Reported measurements

formula, source, formation enthalpy [kcal/mol]
"CdBr2 (CdCl2 type, 298 K)", experimental, -75.35
Cu(NO3)2(H2O)6 (298 K), experimental, -504.5
HgO, experimental, -22
KF (291 K), experimental, -134.51
LaH2 (298 K), experimental, -45.2
Nd2S3 (298 K), experimental, -281.8
BaH2 (298 K), experimental, -40.96
"Te (amorphous, relative to crystalline Te II, 298 K)", experimental, 2.7